Ti3SiC2 (312 MAX phase, 300 K) by measurement -> resistivity 22 μΩ cm
Fe (293 K) by measurement -> resistivity 9.94 μΩ cm
Bi (ideal, residual resistivity subtracted, 250 K) by measurement -> resistivity 96 μΩ cm
PtSi (film, typical polycrystalline film, 100-300 nm thick) by measurement -> resistivity 35 μΩ cm
YBa2Cu3O7 (film, c-axis oriented laser-ablated film on sapphire, approximate, in the basal plane, 300 K) by measurement -> resistivity 500 μΩ cm
Fe (813 K) by measurement -> resistivity 63.5 μΩ cm
Mo2C (β, hexagonal) by measurement -> resistivity 133 μΩ cm
Fe (purified) by measurement -> resistivity 10 μΩ cm
Tl (P63/mmc, α-Tl, hcp) by measurement -> resistivity 15 μΩ cm
Fe83B17 (amorphous, metallic glass, 298 K) by measurement -> resistivity 120 μΩ cm
Ca (293 K) by measurement -> resistivity 3.36 μΩ cm
V (ideal, residual resistivity subtracted, 273 K) by measurement -> resistivity 18.3 μΩ cm